Table 1. Energy gap of some solids
Material	$E_g$ (eV)
CeFe2Al10	0.06
FeAsSe	0.6